Measured properties

[experimental] Cd0.265Hg0.735Te (band-edge, 24 K): electron mass = 0.0138 m_e
[experimental] InP (F-43m, zincblende, 300 K): electron mass = 0.0796 m_e
[experimental] GaAs (zone centre): electron mass = 0.067 m_e
[experimental] InSb (rounded value): electron mass = 0.01 m_e
[experimental] In0.53Ga0.47As: electron mass = 0.045 m_e
[experimental] Si (Delta valley minimum, longitudinal): electron mass = 0.9 m_e
[experimental] Ga0.22In0.78Sb (polycrystal, 300 K): electron mass = 0.0162 m_e
[experimental] SiC (P63mc, 4H, density-of-states, all 3 valleys combined): electron mass = 0.77 m_e
[experimental] InP (zone-centre conduction band minimum): electron mass = 0.077 m_e
[experimental] InP (F-43m, zincblende, low temperature): electron mass = 0.0803 m_e
[experimental] ZnO: electron mass = 0.318 m_e
[experimental] CdS: electron mass = 0.14 m_e
[experimental] InP (Gamma minimum): electron mass = 0.08 m_e
[experimental] SiC: electron mass = 0.72 m_e
[experimental] InSb (F-43m, zincblende): electron mass = 0.01 m_e
[experimental] CdSnAs2 (effective mass from electrical measurements): electron mass = 0.02 m_e
[experimental] InSb (averaged): electron mass = 0.013 m_e
[experimental] Ge (Fd-3m, diamond, longitudinal, 4 K): electron mass = 1.588 m_e
[experimental] CdTe (polaron mass): electron mass = 0.098 m_e
[experimental] InP (F-43m, zincblende, 298 K): electron mass = 0.075 m_e
[experimental] Si (density-of-states, single valley): electron mass = 0.337 m_e
[experimental] GaP (minimum on [100] axis, liquid-helium temperature): electron mass = 0.34 m_e
[experimental] GaN (β, Γ conduction band minimum): electron mass = 0.15 m_e
[experimental] Bi2Se3 (9e+19 carriers per cm³, high carrier concentration, nonparabolic band, along c): electron mass = 0.25 m_e